Experimental results

[measured] YBa2Cu3O7 (shortest Cu-O, square planar ribbon at basal planes, for Cu-O, along c): bond length = 1.85 Å
[measured] Pb (fcc, for Pb-Pb, 298 K): bond length = 3.49 Å
[measured] Pu (Im-3m, ε (bcc), for Pu-Pu): bond length = 3.149 Å
[measured] PCl5 (CsCl type, PCl4+ PCl6-, in PCl6- anion, equatorial, for P-Cl): bond length = 2.04 Å